Reported measurements

| compound | piezoelectric coefficient d33 [pC/N], lab-measured |
|---|---|
| K0.8Na0.2NbO3 (orthorhombic, [001]c-poled multidomain) | 104.2 |
| PbNb2O6 (ceramic) | 83 |
| (Bi0.5Na0.5TiO3)0.92(BaTiO3)0.08 (0.3 wt% MnO added) | 153 |
| (Bi0.5Na0.5TiO3)0.77(Bi0.5K0.5TiO3)0.23 (1 mol% Bi2O3 added) | 207 |
| PbZr0.6Ti0.4O3 (film, random orientation, film on substrate) | 90 |
| Pb(Zn0.3067Nb0.6133Ti0.08)O3 (rhombohedral, poled along the measured direction, along [111]) | 82 |
| LiGaO2 (orthorhombic 2mm) | 7.7 |
| Pb(Zr0.53Ti0.47)O3 (ceramic, poled, near morphotropic phase boundary, approximate attainable value) | 200 |
| K0.46Na0.46Ag0.08Nb0.92Ta0.08O3 (ceramic, perovskite) | 183 |
| K0.5Na0.5Nb0.97Sb0.03O3 (ceramic, perovskite, textured, F001 97%) | 208 |
| Pb0.85Ca0.11Sr0.04Ti0.96Fe0.04O3 (ceramic, poled at 6 kV/mm) | 98 |
| K0.5Na0.5NbO3 (ceramic, approximate value) | 90 |